Values from experiment

| compound | magnetic order, experimental |
|---|---|
| Sr2CrReO6 (double perovskite) | ferrimagnetic |
| Fe (Im-3m, bcc) | ferromagnetic |
| MnNi0.82Fe0.18Ge (Pnma, polycrystal, TiNiSi type, annealed melt-spun ribbon, low temperature state) | ferromagnetic |
| BiFeO3 (R3c, rhombohedral perovskite, G-type, weak spin canting) | antiferromagnetic |